Laboratory data

composition, source, unit cell
PbZn2Fe16O27 (P63/mmc), measured, "a = 5.88 Å, c = 32.82 Å"
BiTeI, measured, a = 4.339 Å
"ZrC (ceramic, as sintered, with 0.72 wt% N and 0.41 wt% O)", measured, a = 4.695 Å
"CsPbI3 (Pm-3m, cubic perovskite)", measured, a = 6.289 Å
"NiO(OH) (powder, α, hexagonal cell, disordered layer structure)", measured, a = 2.81 Å
BaPb0.6Sb0.4O3 (cubic perovskite), measured, a = 4.254 Å
"Pt(NH3)4Cl2 (P4/mmm, K2PtCl4 type)", measured, "a = 7.39 Å, c = 4.21 Å"
"CaCO3 (powder, vaterite, precipitated at 50 C, no additive)", measured, "a = 4.123 Å, c = 8.484 Å"